- NbSnV2: superconducting temperature (measured) 5.5 K
- InN: superconducting temperature (measured) 3.23 K
- RuSr2GdCu2O8 (resistive onset): superconducting temperature (measured) 56 K
- AsOsZr (P-62m, C22 (Fe2P type)): superconducting temperature (measured) 8 K
- Sr2RuO4 (ideal bulk value): superconducting temperature (measured) 1.5 K
- La1.93Sr0.07CuO4 (approximate): superconducting temperature (measured) 17 K
- K2BeC60 (fcc, nominal composition, KCl by-product present): superconducting temperature (measured) 13 K
- Na0.2WO3: superconducting temperature (measured) 3 K
- Li0.19ZrNBr: superconducting temperature (measured) 13 K
- La5B2C6: superconducting temperature (measured) 6.9 K
- Bi2Sr2CaCu2O8: superconducting temperature (measured) 89 K
- W2B (I4/mcm, θ-CuAl2 type): superconducting temperature (measured) 3.22 K
- HoMo6S8 (reentrant, normal again below 0.61 K): superconducting temperature (measured) 2 K
- YbAlB4 (β): superconducting temperature (measured) 0.085 K
- Mg70Zn30 (amorphous, liquid-quenched): superconducting temperature (measured) 0.1 K
- K3C60 (fcc): superconducting temperature (measured) 19 K